formula	density (experimental) [g/cm³]
YLiF4 (I41/a, scheelite)	3.98
K4Cu8Ge3S12 (cubic, X-ray density)	3.049
Ge8Sb2Te6Se5 (amorphous)	5.56
FePO4 (Cmcm, ε, orthorhombic, CrVO4 type, average of several determinations, 298 K)	3.86
K2S5O6(H2O)1.5	2.11
Ca2Cu5Sb(AsO4)4(OH)6Cl(H2O)6 (C2/m, richelsdorfite, measured specific gravity)	3.2
Mg2SiO4 (olivine, theoretical density)	3.2
LaSi2 (orthorhombic, labelled 800 C)	5.166
Ge	5.35
GaAs (F-43m, zincblende, 300 K)	5.3
CaZrSi3O9(H2O)2 (calcium catapleiite, specific gravity, natural mineral)	2.77
NH4Cl (solid, sample ii, 85 K)	1.5809
B10H14 (372 K)	0.92
Er6FeGe2S14 (hexagonal, calculated from lattice parameters)	5.839
KAl2(PO4)2(OH)(H2O)2 (tinsleyite, monoclinic)	2.69
Na2WO4(H2O)2	3.5